[lab-measured] TiO2 (P42/mnm, rutile, weighted mean over directions): electronic permittivity = 7.37
[lab-measured] CdIn2S4: electronic permittivity = 6.5
[lab-measured] AgInTe2 (I-42d, chalcopyrite, along c): electronic permittivity = 6.38
[lab-measured] LaB6 (interband part only, conduction electrons excluded): electronic permittivity = 4.6